Measured properties

When Cu(UO2)2(AsO4)2(H2O)8 (at 589 nm, metazeunerite, in the basal plane) is measured, the refractive index is 1.6.
Researchers measured H2O (at 1e+07 nm, ice, 253 K) and found that its refractive index is 1.8.
When Na4Fe(CN)6(H2O)10 (at 589 nm, monoclinic, least principal value) is measured, the refractive index is 1.5.
When GaAs (infrared material) is measured, the refractive index is 3.3.
Researchers measured Zn3(PO4)2(H2O)4 (Pnma, at 589 nm, hopeite, middle principal value) and found that its refractive index is 1.6.
Researchers measured NaAlSi2O6(H2O) (at 589 nm, analcite, synthetic, hydrothermal, isotropic) and found that its refractive index is 1.5.
When Ba3NaSi2B6O13(OH)7 (at 589 nm, garrelsite, greatest principal value) is measured, the refractive index is 1.6.
When NaAlSi2O6 (at 589 nm, jadeite, mean of principal indices) is measured, the refractive index is 1.7.
When Ca(VO)Si4O10(H2O)4 (Pnma, at 589 nm, cavansite, sample from Oregon, middle principal value) is measured, the refractive index is 1.5.
When BaY2F8 (C2/m, at 632.8 nm, monoclinic, middle principal value, 300 K) is measured, the refractive index is 1.5.
Researchers measured NH4H2PO4 (at 1064 nm) and found that its refractive index is 1.5.
When GaAs (at 1064 nm) is measured, the refractive index is 3.5.
When FeSiO3 (at 589 nm, orthoferrosilite, mean index, end member of solid-solution series) is measured, the refractive index is 1.8.
When Mg(OH)2 (at 589 nm, brucite) is measured, the refractive index is 1.6.
When Ca2B14O23(H2O)8 (at 589 nm, ginorite, greatest principal value) is measured, the refractive index is 1.6.
When Na4SiO4 (at 589 nm) is measured, the refractive index is 1.5.
When NaH2PO4(H2O) (at 589 nm, orthorhombic) is measured, the refractive index is 1.5.
When Mn7Si3O12(OH)2 (P21/c, at 589 nm, leucophoenicite, middle principal value) is measured, the refractive index is 1.8.
When As2S3 (at 589 nm, orpiment, greatest principal value) is measured, the refractive index is 3.
When (NPF2)4 (at 589 nm, middle principal value, 293 K) is measured, the refractive index is 1.4.
When TiO2 (I41/amd, anatase, pigment particles) is measured, the refractive index is 2.5.
Researchers measured SrTe (at 656 nm) and found that its refractive index is 2.4.
When Al2(SO4)3(H2O)15 (at 589 nm, alunogen, greatest principal value) is measured, the refractive index is 1.5.
When Mg5(SiO4)2(OH)2 (P21/c, at 589 nm, hydroxyl-chondrodite, least principal value) is measured, the refractive index is 1.6.
Researchers measured Al2SiO4F2 (at 656 nm, topaz, natural crystal, least principal value) and found that its refractive index is 1.6.
When PbS (at 589 nm, galena) is measured, the refractive index is 4.
Researchers measured PbClF (at 589 nm, matlockite, least principal value) and found that its refractive index is 2.
Researchers measured BaBr2(H2O)2 (monoclinic, anisotropic crystal) and found that its refractive index is 1.7.
When Ca2SiB5O9(OH)5 (at 589 nm, howlite, Nova Scotia specimen, middle principal value) is measured, the refractive index is 1.6.
When SiO2 (amorphous, at 346.6 nm, fused silica) is measured, the refractive index is 1.5.
Researchers measured MgCO3(H2O)3 (at 589 nm, greatest principal value) and found that its refractive index is 1.5.
When Pb (at 589 nm, solid, yellow light) is measured, the refractive index is 2.